For Pt5Th, the band gap is zero.

Mo3Pt is metallic, so its band gap is 0 eV.